Reported measurements

## FeZn2(SO4)3(H2O)18 (at 589 nm, bianchite, single tabulated value)
Measured results
refractive index: 1.494

## KY(WO4)2 (at 1060 nm, from Sellmeier fit, middle principal value)
Measured results
refractive index: 2.011

## GaSb (at the band-gap energy)
Measured results
refractive index: 3.92

## (NPCl2)5 (least principal value)
Measured results
refractive index: 1.629

## Ca(UO2)2(PO4)2(H2O)10 (at 589 nm, autunite, along c)
Measured results
refractive index: 1.553

## NaF (film, vacuum-evaporated coating, approximate, visible light)
Measured results
refractive index: 1.29

## YCO3OH (at 589 nm)
Measured results
refractive index: 1.596

## NaNO3 (R-3c, at 687 nm, calcite type, along c, 290 K)
Measured results
refractive index: 1.3346

## Na (at 472 nm)
Measured results
refractive index: 0.057

## RbYbF4 (at 589 nm, Ng' of crystal grains, may not be principal index, greatest principal value)
Measured results
refractive index: 1.481

## (NH4)2Pb(SO4)2 (at 589 nm, in the basal plane)
Measured results
refractive index: 1.721

## Bi4Ge3O12 (at 505 nm)
Measured results
refractive index: 2.15

## NH4HF2 (at 589 nm, orthorhombic, F5_8, greatest principal value)
Measured results
refractive index: 1.387

## LiInS2 (at 1600 nm, along b)
Measured results
refractive index: 2.1115

## Si (at 12000 nm)
Measured results
refractive index: 3.4157

## InP (at 310 nm, 740 K)
Measured results
refractive index: 3.2908

## Nd0.05Gd0.95Al3(BO3)4 (at 589.3 nm, along c, 338.5 K)
Measured results
refractive index: 1.7016

## MgCl2 (at 589 nm, in the basal plane)
Measured results
refractive index: 1.675

## Gd(BrO3)3(H2O)9 (at 589 nm, hexagonal, along c)
Measured results
refractive index: 1.551

## ScOH(NO3)2(H2O)3 (at 589 nm, middle principal value)
Measured results
refractive index: 1.564

## ZnCl2 (at 589 nm, hexagonal crystals, along c)
Measured results
refractive index: 1.713

## CaAl4Si2O10(OH)2 (at 589 nm, margarite, single listed value)
Measured results
refractive index: 1.643

## Na2MgCl4 (at 589 nm, greatest principal value)
Measured results
refractive index: 1.6

## (NH4)4Ce(SO4)4 (at 589 nm, greatest principal value)
Measured results
refractive index: 1.603